## Tl (empirical value)
Measured results
electron–phonon coupling constant: 0.8

## NbSe2 (2H, McMillan)
Measured results
electron–phonon coupling constant: 1

## Zn (from measured Tc with mu* = 0.13, McMillan)
Measured results
electron–phonon coupling constant: 0.38

## NbC0.83 (Fm-3m, B1, disordered, McMillan)
Measured results
electron–phonon coupling constant: 0.48

## Al (empirical, from tunnelling, Tc and specific heat)
Measured results
electron–phonon coupling constant: 0.43

## Nb (film, from relaxation rate using literature mean-square phonon frequency, 298 K)
Measured results
electron–phonon coupling constant: 1.2

## Bi2Te2Se ((111) face, surface value, from Debye-Waller temperature dependence)
Measured results
electron–phonon coupling constant: 0.14

## Ta (from Tc and Debye temperature with mu* = 0.13, McMillan)
Measured results
electron–phonon coupling constant: 0.65